Experiments find that WS2 (monolayer, from photoluminescence, excitonic, photoluminescence) has an optical gap of 2.02 eV.

Experiment gives TiO2 (I41/amd, anatase, absorption edge of pigment) an optical gap of 3.29 eV.

Experiments find that Cu2O (cubic, direct forbidden transition, (αhν)^(2/3) extrapolation, optical absorption Tauc plot, 298 K) has an optical gap of 1.96 eV.

Experiments find that C (Fd-3m, film, diamond, absorption edge, CVD film 0.8 um thick, optical transmission) has an optical gap of 5.45 eV.

Experiment gives TbMn2O5 (approximate, ellipsometry) an optical gap of 1.7 eV.

Experiment gives AlP (F-43m, zincblende, optical reflectance and absorption, 293 K) an optical gap of 2.42 eV.

Experiment gives Ga2O3 (C2/m, β, Mg-doped (010) substrate, direct absorption edge, polarised along the given axis, spectroscopic ellipsometry, along a*) an optical gap of 4.61 eV.

Experiment gives ZnO (powder, calcined at 1100 C, UV absorption) an optical gap of 3.16 eV.

Experiment gives Sb2Te3 (p-type, optical transmission and reflection) an optical gap of 0.28 eV.

Experiments find that Zn0.686Cd0.314O (film, ZnO structure, direct-gap extrapolation, transmittance) has an optical gap of 3.1 eV.

Experiments find that La0.8Ca0.2Cr0.78Co0.1Fe0.12O3 (direct, UV-vis absorption) has an optical gap of 2.13 eV.

Experiment gives YCuOSe (powder, direct, diffuse reflection, 298 K) an optical gap of 2.58 eV.

Experiments find that ZnO (P63mc, film, wurtzite, direct gap, cathodically electrodeposited film, optical absorption edge) has an optical gap of 3.3 eV.

Experiment gives Bi2O3 (powder, direct-transition Tauc extrapolation, UV-Vis DRS Tauc plot) an optical gap of 2.85 eV.

Experiments find that Si (amorphous, film, Tauc gap, high-pressure CVD from silane at 550-650 C, under 1% H, transmission) has an optical gap of 1.5 eV.

Experiments find that Bi6Cu2Se3.8Cl0.2O6 (powder, FTIR absorption edge) has an optical gap of 0.49 eV.

Experiment gives Bi2S3 (film, sputtered, then annealed 1 h in sulfur at 200 C, Tauc plot) an optical gap of 2.03 eV.

Experiment gives PbS (linear extrapolation to 0 K, approximate, 0 K) an optical gap of 0.3 eV.

Experiment gives LaCuOS (film, Sr-doped) an optical gap of 3.1 eV.

Experiments find that Zn0.7Mg0.3O (P63mc, film, wurtzite, nominal composition, grown at 500 C, optical transmission, 298 K) has an optical gap of 3.54 eV.

Experiments find that TiO2 (film, indirect Tauc plot, sputtered 28 nm film, spectrophotometry) has an optical gap of 3.59 eV.

Experiment gives MnTe (hexagonal, optical absorption and reflection, 300 K) an optical gap of 1.25 eV.

Experiment gives ZnO (P63mc, powder, wurtzite, sol-gel powder, UV-Vis Tauc plot, 298 K) an optical gap of 3.16 eV.

Experiment gives Bi2MoO6 (powder, orthorhombic, direct, oxygen-deficient, hollow microspheres of nanosheets, diffuse reflectance) an optical gap of 2.5 eV.